Experiments find that TiO2 (P42/mnm, rutile, 298 K) has a standard entropy of 12.4 cal/(mol K). Experiments find that Mg2TiO4 (298 K) has a standard entropy of 26.13 cal/(mol K). Experiments find that VO2 (α, 298 K) has a standard entropy of 12.32 cal/(mol K). Experiment gives SiC (298 K) a standard entropy of 3.9 cal/(mol K). Experiment gives P4S3 (298 K) a standard entropy of 48.6 cal/(mol K). Experiments find that MnF2 (298.15 K) has a standard entropy of 20.9 cal/(mol K). Experiments find that Al18B4O33 (298 K) has a standard entropy of 156.3 cal/(mol K). Experiment gives Na8Ti5O14 (298 K) a standard entropy of 130 cal/(mol K). Experiment gives CdI2 (SOL-A, 298 K) a standard entropy of 37.84 cal/(mol K). Experiments find that ZrN (Fm-3m, rock-salt, 298 K) has a standard entropy of 9.29 cal/(mol K). Experiments find that B (beta, 298 K) has a standard entropy of 1.403 cal/(mol K). Experiment gives CdTe (298 K) a standard entropy of 22.6 cal/(mol K). Experiment gives Se (gray, hexagonal, 298 K) a standard entropy of 10 cal/(mol K). Experiment gives MgO (298 K) a standard entropy of 6.55 cal/(mol K). Experiments find that OsO4 (298 K) has a standard entropy of 34.7 cal/(mol K). Experiments find that MgWO4 (298 K) has a standard entropy of 24.1 cal/(mol K). Experiment gives PuH2 (298 K) a standard entropy of 14.3 cal/(mol K). Experiment gives KAl3Si3O10(OH)2 (muscovite, 298 K) a standard entropy of 70 cal/(mol K). Experiment gives Al2O3 (corundum, 298 K) a standard entropy of 12.18 cal/(mol K). Experiment gives Ca(OH)2 (CdI2 type, 298 K) a standard entropy of 19.93 cal/(mol K). Experiments find that V2O4 (α, 298 K) has a standard entropy of 24.5 cal/(mol K). Experiments find that NdCl3(H2O)6 (heat capacity extrapolated from below about 260 K to 298 K, 298 K) has a standard entropy of 99.5 cal/(mol K). Experiment gives NaAlSi3O8 (albite, 298 K) a standard entropy of 49.5 cal/(mol K). Experiment gives NaNO3 (R-3c, soda niter, 298.15 K) a standard entropy of 27.85 cal/(mol K). Experiments find that YCl3 (CrCl3 type, 298 K) has a standard entropy of 32.7 cal/(mol K). Experiment gives CaAl2(Al2Si2O10)(OH)2 (margarite, 298 K) a standard entropy of 63.8 cal/(mol K). Experiments find that ZrN (298 K) has a standard entropy of 9.3 cal/(mol K). Experiments find that CaSO4 (298 K) has a standard entropy of 25 cal/(mol K). Experiments find that NbB (298 K) has a standard entropy of 8.91 cal/(mol K). Experiments find that Be(OH)2 (β, 298 K) has a standard entropy of 12 cal/(mol K). Experiment gives Ba (298 K) a standard entropy of 14.92 cal/(mol K). Experiments find that NiO (298.15 K) has a standard entropy of 9.08 cal/(mol K).